Reported measurements

composition & method & superconducting temperature [K] \\
\hline
Hg0.8Tl0.2Ba2Ca2Cu3O8.33 (at 1 atm) & experiment & 138 \\
Tc (hexagonal) & experiment & 8.2 \\
Mo0.1Re0.1Ru0.55Rh0.1Ti0.15 (hcp) & experiment & 2.1 \\
Nb3Al0.9B0.1 (Pm-3n, A15) & experiment & 19 \\
YBa2Cu3O7 (zero field, slightly oxygen-deficient) & experiment & 93 \\
YBa2Cu3O6.5 & experiment & 62 \\
Tl2Ba2Ca2Cu3O10 (Tl2223) & experiment & 127 \\
Hg0.8Tl0.2Ba2Ca4Cu5O12.694 (ceramic, onset, as sintered) & experiment & 110 \\
Pb & experiment & 7.2 \\
V3Au (Pm-3n, A15, long-range order parameter S = 0.99) & experiment & 3.2 \\
Ti0.75V0.25 & experiment & 5.3 \\
Pd1.05Te2 (P-3m1, C6) & experiment & 1.8 \\
ThGa2 (Cc type, tetragonal) & experiment & 2.6 \\
YBa0.6Sr1.4Cu3O7 (orthorhombic Y123 type, oxygen content 7-x) & experiment & 79 \\
Mo2GaC (MAX phase) & experiment & 3.9 \\
LaO0.6FeAs (oxygen-deficient) & experiment & 28 \\